According to lab measurements, CdSe (hexagonal, 298 K) has an elastic constant C55 of 13 GPa.

In the laboratory, Mg1.8Fe0.2SiO4 (olivine, 1100 K) shows an elastic constant C55 of 67 GPa.

According to lab measurements, NaNO2 (orthorhombic) has an elastic constant C55 of 9.9 GPa.

In the laboratory, SrSO4 (celestite, 298 K) shows an elastic constant C55 of 28 GPa.